Values from experiment

Task: give the experimental result for La4BaCu5O13 (P4/m, oxygen-deficient perovskite, tetragonal P4/m, oxygen content 13+z).
Answer: unit cell a = 8.648 Å, c = 3.859 Å